Measured properties

Q: What refractive index has been measured for Al2SiO5 (at 589 nm, orthorhombic)?
A: 1.66.

Task: give the experimental result for NaAlSi2O6 (at 589 nm, jadeite, middle principal value).
Answer: refractive index 1.665

Q: What refractive index has been measured for PbF2 (at 400 nm)?
A: 1.818.

Task: give the experimental result for GeSe4 (amorphous, at 7800 nm).
Answer: refractive index 2.4074

Q: What refractive index has been measured for SiC (β, red light)?
A: 2.63.

Task: give the experimental result for Al2O3 (at 700 nm, α, ruby, lightly Cr3+ doped, along c).
Answer: refractive index 1.755

Q: What refractive index has been measured for Al2SiO4F2 (Pnma, at 589 nm, topaz, single value for birefringent mineral)?
A: 1.622.

Task: give the experimental result for RbH2PO4 (at 750 nm, along c).
Answer: refractive index 1.4754

Q: What refractive index has been measured for Ge (film, infrared transparent region)?
A: 4.

Q: What refractive index has been measured for CaB3O4(OH)3(H2O) (at 589 nm, colemanite, single listed index)?
A: 1.59.

Q: What refractive index has been measured for H10K2Al6(PO4)10(H2O)15 (at 589 nm, middle principal value)?
A: 1.503.

Task: give the experimental result for PbMoO4 (I41/a, at 589 nm, wulfenite, along c).
Answer: refractive index 2.304

Task: give the experimental result for H2Na2Ca(PO4)2(H2O)3 (at 589 nm, middle principal value).
Answer: refractive index 1.504

Task: give the experimental result for K3Li2Nb5O15 (at 532.1 nm, point group 4mm, along c).
Answer: refractive index 2.198

Task: give the experimental result for Ca2Al2SiO7(H2O)8 (at 589 nm, gehlenite hydrate, mean index).
Answer: refractive index 1.512

Task: give the experimental result for Pt(NH3)2Cl2 (at 589 nm, greatest principal value).
Answer: refractive index 1.79

Q: What refractive index has been measured for CuCl (at 535 nm, 298 K)?
A: 1.996.

Q: What refractive index has been measured for Li2CaAl4(PO4)4(OH)4 (at 589 nm, bertossaite, greatest principal value)?
A: 1.642.

Task: give the experimental result for CaCO3 (R-3c, calcite, extraordinary ray, minimum value, visible light, along c).
Answer: refractive index 1.48

Q: What refractive index has been measured for Ca(VO)2(PO4)2(H2O)5 (at 589 nm, sincosite, least principal value)?
A: 1.675.

Task: give the experimental result for MnSO4(H2O) (at 589 nm, szmikite, single listed index).
Answer: refractive index 1.595

Task: give the experimental result for NaBr(H2O)2 (P21/c, at 589 nm, monoclinic, middle principal value).
Answer: refractive index 1.5192

Q: What refractive index has been measured for Al(OH)3 (at 589 nm, bayerite, approximate value, middle principal value)?
A: 1.583.

Q: What refractive index has been measured for K2Ca(CO3)2 (at 589 nm, fairchildite, in the basal plane)?
A: 1.53.